Experimental results

[measured] Fe (Im-3m, (001) face, bcc, along [110]): Knoop hardness = 183 kgf/mm²
[measured] Th0.9U0.1Be13 (100 g load): Knoop hardness = 1114 kgf/mm²
[measured] SiO2 (P3121, quartz): Knoop hardness = 710 kgf/mm²
[measured] ZnS (25 g load, orientation-dependent): Knoop hardness = 180 kgf/mm²